Eu2Ba6Al8Si36 (type-I clathrate) | experimental | Curie temperature 32 K
Gd0.11Pr0.39Sr0.5CoO3 (rhombohedral perovskite) | experimental | Curie temperature 222 K
Dy4Sb3 (I-43d, anti-Th3P4 type, antiferromagnetic to ferromagnetic transition) | experimental | Curie temperature 21 K
La1.2Sr1.8Mn2O7 (n = 2 bilayer layered perovskite) | experimental | Curie temperature 126 K
HoZn (Pm-3m, CsCl-structure) | experimental | Curie temperature 75 K
Mn2VO4 (Fd-3m, spinel) | experimental | Curie temperature 62 K
U2N3 (P-3m1, β, La2O3 type) | experimental | Curie temperature 186 K
Gd (hexagonal) | experimental | Curie temperature 289 K
TbCr(CN)6(H2O)4 (orthorhombic) | experimental | Curie temperature 12 K
PrRu2Si2 | experimental | Curie temperature 14 K
La0.75Ca0.25MnO3 (orthorhombic) | experimental | Curie temperature 240 K
Fe0.013Pd0.987 (approximate) | experimental | Curie temperature 55 K
Fe1.3Mn1.7Si (Fm-3m, Heusler L2_1, at 0.01 T) | experimental | Curie temperature 85 K
Cd0.5Ni0.5Fe2O4 | experimental | Curie temperature 548 K
UNSe (P4/nmm, PbFCl type) | experimental | Curie temperature 88 K
Ni2MnGa (Fm-3m, L21 Heusler, stoichiometric, approximate) | experimental | Curie temperature 360 K